Laboratory data

By experiment, one obtains for PbS (Fm-3m, halite, 0 K) a band gap of 0.29 eV.
By experiment, one obtains for Hg0.78Cd0.22Te (n-type, composition approximate, 2 to 10 K) a band gap of 0.1 eV.
Measurements on CuInS2 (approximate) yield a band gap of 1.5 eV.
By experiment, one obtains for WSe2 (hexagonal, indirect) a band gap of 1.3 eV.
Measurements on WSe2 yield a band gap of 1.3 eV.
By experiment, one obtains for CsCdGdSe3 ((010) face, orthorhombic) a band gap of 2.6 eV.
Measurements on CdAlInS4 (hexagonal) yield a band gap of 3.2 eV.
Measurements on Rb2CdGe3S8 (orthorhombic) yield a band gap of 3.16 eV.
Measurements on SiC (F-43m, 3C, free-exciton edge plus 27 meV exciton binding energy, wavelength modulated absorption, 2 K) yield a band gap of 2.42 eV.
By experiment, one obtains for Al2O3 (from linear temperature dependence to 0 K, VUV reflectance, 0 K) a band gap of 9.1 eV.
By experiment, one obtains for CuIn(Se0.32S0.68)2 (I-42d, chalcopyrite, direct, p-type) a band gap of 1.39 eV.
Measurements on Si (amorphous, film, hydrogenated amorphous silicon) yield a band gap of 1.7 eV.
By experiment, one obtains for CuAlSe2 (I-42d, chalcopyrite, 298 K) a band gap of 2.67 eV.
Measurements on InP (direct, E0 critical point, 2 K) yield a band gap of 1.42 eV.
Measurements on CdS (P63mc, wurtzite, direct, 4 K) yield a band gap of 2.58 eV.
By experiment, one obtains for Fe2O3 (rhombohedral) a band gap of 2.1 eV.
Measurements on Rb2Sn2S8 (α, monoclinic) yield a band gap of 2.16 eV.
Measurements on TiO2 (tetragonal) yield a band gap of 3.1 eV.
By experiment, one obtains for InP (extrapolated to 0 K, Varshni fit, 0 K) a band gap of 1.43 eV.
Measurements on CuAlSe2 (continuum of A (Γ4) exciton series, exciton reflectivity, 10 K) yield a band gap of 2.85 eV.
By experiment, one obtains for Si (77 K) a band gap of 1.15 eV.
Measurements on CdS (approximate) yield a band gap of 2.5 eV.
Measurements on ZnO (wurtzite, direct, 300 K) yield a band gap of 3.4 eV.
Measurements on Ga0.94In0.06As0.13Sb0.87 (film, LPE layer lattice-matched to InAs, 7 K) yield a band gap of 0.72 eV.